NaI (at 410 nm, Tl-doped scintillator) | lab-measured | refractive index 1.8
NH4Pt(NH3)Cl3 (greatest principal value) | lab-measured | refractive index 1.743
Rh (at 488 nm) | lab-measured | refractive index 1.86
As39S32Se29 (amorphous, film, at 632.8 nm, unexposed film) | lab-measured | refractive index 2.722
Ca3Al2(OH)12 (Ia-3d, at 589 nm, hydrogrossularite, garnet type) | lab-measured | refractive index 1.604
NaAl3Si3O10(OH)2 (at 589 nm, paragonite, optically anisotropic) | lab-measured | refractive index 1.6
TlGa(SO4)2(H2O)12 (at 589 nm) | lab-measured | refractive index 1.5067
ZnS (at 360 nm, uniaxial crystal, along c) | lab-measured | refractive index 2.709